Laboratory data

Li2CO3 (O 1s, for O) was studied experimentally, and its core-level binding energy equals 532.5 eV.
Ni (L1 edge (2s), for Ni) was studied experimentally, and its core-level binding energy equals 1008.6 eV.
As measured, Tb(OH)3 (3d5/2, for Tb) is found to have a core-level binding energy of 1243.9 eV.
As measured, Al2Si2O5(OH)4 (halloysite, 2p, some interlayer water present, for Al) is found to have a core-level binding energy of 74.8 eV.
As measured, AgF (3d5/2, for Ag) is found to have a core-level binding energy of 367.7 eV.
As measured, Mo0.95Re0.05S2 (3d5/2, Mo surrounded by 6 Mo atoms, for Mo) is found to have a core-level binding energy of 229.6 eV.
As measured, Te (3d5/2, for Te) is found to have a core-level binding energy of 573 eV.
Pb0.9Sn0.1Ti0.95Mn0.05O3 (ceramic, perovskite, 3d3/2, nominal composition, for Sn) was studied experimentally, and its core-level binding energy equals 494.7 eV.
As measured, Ni (L2 edge (2p1/2), for Ni) is found to have a core-level binding energy of 870 eV.
As measured, Na (2p3/2, for Na) is found to have a core-level binding energy of 30.81 eV.
SiO2 (amorphous, O 1s, fused quartz, C 1s reference 285.0 eV, for O) was studied experimentally, and its core-level binding energy equals 532.7 eV.
As measured, CuO (1s, for O) is found to have a core-level binding energy of 529.6 eV.
As measured, Na4Al3Si3O12Cl (sodalite, 1s, Si/Al 1.05, for O) is found to have a core-level binding energy of 530.9 eV.
Ho (4s, for Ho) was studied experimentally, and its core-level binding energy equals 432.4 eV.
As measured, Ta (4f7/2, for Ta) is found to have a core-level binding energy of 21.9 eV.
As measured, NaBr (2s, for Na) is found to have a core-level binding energy of 63.7 eV.